When Cu6Hg2S5 (gortdrumite, natural, up to 3% Fe) is measured, the unit cell is a = 14.96 Å, b = 7.9 Å, c = 24.1 Å.

When ScOs2 (P63/mmc, MgZn2 type (C14)) is measured, the unit cell is a = 5.19 Å, c = 8.51 Å.

When LiAlSi2O6 (spodumene (clinopyroxene)) is measured, the unit cell is a = 9.46 Å, b = 8.39 Å, c = 5.22 Å.

When AgPdZr2F11 is measured, the unit cell is a = 9.35 Å, b = 6.99 Å, c = 7.8 Å.